Reported measurements

compound	activation energy of ionic conduction (experimental) [eV]
Ce0.86Ca0.14O1.86 (ceramic, high-temperature range, from sigma*T, free vacancies, for O, 873 to 1223 K)	0.581
Ce0.8Yb0.2O1.9 (protonic conduction in H2O/H2 atmosphere, for H, 1000 to 1200 K)	0.58
KBr (313 to 713 K)	1.06
(H3O)UO2PO4(H2O)3 (ceramic, I, for H)	0.35
NaI (high-temperature term of two-term fit)	1.46
KCl (intrinsic, zone refined, below the high-temperature slope change, for K)	1.77
CsBr (polycrystal, 613 to 893 K)	1.15
NaAl11O17 (2-D conductivity, for Na)	0.17